Values from experiment

By experiment, one obtains for SbSI (indirect, light polarised parallel to c, indirect absorption edge analysis, along c, 157 K) a band gap of 1.99 eV.
By experiment, one obtains for In2S3 (film, buffer layer) a band gap of 2.7 eV.
By experiment, one obtains for AlN (film, direct, extrapolated from squared intensity onset, EELS) a band gap of 6.4 eV.
Measurements on PbSe (halite, 298 K) yield a band gap of 0.26 eV.